The bandgap is 0.41 eV for PbS, 3.08 eV for PbGa4S7, 0 eV for NbPbS3 and 3.14 eV for Pb2V3Se5O18.